Reported measurements

compound	elastic constant C12 (measured) [GPa]
LiTaO3 (constant electric field)	44
MgAl2O4 (spinel, 293 K)	155.4